When FeB (293 K) is measured, the thermal conductivity is 12 W/(m K).
Researchers measured TiO2 (ceramic, corrected to zero porosity, 473 K) and found that its thermal conductivity is 4.992 W/(m K).
Researchers measured Cu (900 K) and found that its thermal conductivity is 355.3 W/(m K).
Researchers measured TiC and found that its thermal conductivity is 20 W/(m K).
Researchers measured LaS (cubic) and found that its thermal conductivity is 22.7 W/(m K).
Researchers measured In (face-centred tetragonal) and found that its thermal conductivity is 80 W/(m K).
When MnO (120 K) is measured, the thermal conductivity is 8 W/(m K).
Researchers measured RbBr (polycrystal, pressed compact, 273 K) and found that its thermal conductivity is 3.77 W/(m K).
Researchers measured Si (film, polycrystalline, LPCVD, 1 um thick, B-doped 2.0e18 cm-3, 300 K) and found that its thermal conductivity is 49.4 W/(m K).
When TiB2 (polycrystal, purity > 98%, 1273 K) is measured, the thermal conductivity is 78 W/(m K).
Researchers measured Mo2C (1222 K) and found that its thermal conductivity is 21.9 W/(m K).
When Cu (electrolytic copper, 173 K) is measured, the thermal conductivity is 460 W/(m K).